Laboratory data

Experiment gives CdI2 (hexagonal) a unit cell of a = 4.24 Å, c = 6.83 Å.